Measured properties

Task: give the experimental result for H2Nd2Ti3O10 (powder).
Answer: band gap 3.5 eV

Q: What band gap has been measured for Ag0.5Pb1.75GeSeS3 (cubic, n-type, 100 K)?
A: 2.0 eV.

Task: give the experimental result for B (β-rhombohedral, intrinsic, approximate).
Answer: band gap 1.6 eV

Task: give the experimental result for CsSnI2Br.
Answer: band gap 1.4 eV

Q: What band gap has been measured for AlP (indirect, 300 K)?
A: 2.5 eV.

Task: give the experimental result for BeTe (F-43m, zinc blende, indirect, optical reflection, 300 K).
Answer: band gap 2.8 eV

Task: give the experimental result for FeSi2 (Cmce, β, indirect, p-type, exciton binding energy of 12.6 meV assumed, optical absorption, 300 K).
Answer: band gap 0.8 eV

Task: give the experimental result for Tb2Ge2Se7.
Answer: band gap 1.7 eV

Q: What band gap has been measured for Al0.3Ga0.7As (film)?
A: 1.8 eV.

Task: give the experimental result for SnTe.
Answer: band gap 0.2 eV

Task: give the experimental result for PtS2 (layer-type).
Answer: band gap 0.9 eV

Q: What band gap has been measured for K2La2Ti3O10?
A: 3.5 eV.

Q: What band gap has been measured for CdTe (film, direct, polycrystalline film, optical absorption analysis)?
A: 1.5 eV.

Task: give the experimental result for C.
Answer: band gap 5.4 eV

Q: What band gap has been measured for CuInS2 (film, sulfurized Cu-rich sputtered Cu/In layers, carrier concentration 1e16 cm-3)?
A: 1.5 eV.

Task: give the experimental result for Si (amorphous, film, hydrogenated a-Si:H, mobility gap).
Answer: band gap 1.7 eV

Task: give the experimental result for InAs (zincblende, 0 K).
Answer: band gap 0.4 eV

Task: give the experimental result for CdS (direct; wurtzite or zinc blende not distinguished, 300 K).
Answer: band gap 2.5 eV

Q: What band gap has been measured for As2O3?
A: 4.5 eV.

Task: give the experimental result for Cs3Bi (Fm-3m, β).
Answer: band gap 0.6 eV

Task: give the experimental result for V2O5 (approximate value).
Answer: band gap 2.5 eV

Q: What band gap has been measured for CuInSe2 (I-42d, chalcopyrite, 300 K)?
A: 1.0 eV.

Q: What band gap has been measured for CuIn3Se5 (ordered vacancy compound, depends on preparation)?
A: 1.2 eV.

Q: What band gap has been measured for GdB66 (YB66 type, electrical conductivity)?
A: 0.9 eV.

Task: give the experimental result for SiC (3C, 300 K).
Answer: band gap 2.4 eV

Q: What band gap has been measured for Li4CdSn2S7 (monoclinic)?
A: 2.6 eV.

Q: What band gap has been measured for ZnO (P63mc, film, wurtzite, direct, undoped stoichiometric, approximate)?
A: 3.2 eV.

Task: give the experimental result for HfSe2.
Answer: band gap 1.1 eV

Task: give the experimental result for AlSb (indirect, 300 K).
Answer: band gap 1.5 eV

Task: give the experimental result for InAs (direct, Γ point).
Answer: band gap 0.4 eV

Task: give the experimental result for BN (F-43m, zincblende).
Answer: band gap 6.2 eV

Task: give the experimental result for C (diamond, extrapolated to 0 K, 0 K).
Answer: band gap 5.5 eV